Experimental results

Experiment gives Li2Al2Si3O10 (polycrystal, 293 to 873 K) a linear thermal expansion coefficient of -1.4 10⁻⁶/K.